[experimental] BeO (ceramic, sintered substrate): thermal conductivity = 250 W/(m K)
[experimental] Ge0.8Mn0.1Sb0.1Te (lattice part, nominal composition, 298 K): thermal conductivity = 1.11 W/(m K)
[experimental] ZrO2 (ceramic, typical technical grade): thermal conductivity = 2 W/(m K)
[experimental] Cu4GeSnSe6 (F-43m, B3): thermal conductivity = 3.56 W/(m K)
[experimental] VN (typical recommended value, 298 K): thermal conductivity = 11 W/(m K)
[experimental] Gd (298 K): thermal conductivity = 8.4 W/(m K)
[experimental] Cu (673 K): thermal conductivity = 364 W/(m K)
[experimental] PbS (lattice part, 300 K): thermal conductivity = 2.8 W/(m K)